| Compound | $E_g$ (eV) |
|---|---|
| Zr5Re24 | 0 |
| Re6S8Br2 | 1.7 |
| ReSi2 | 0.13 |
| Ta2Re3 | 0 |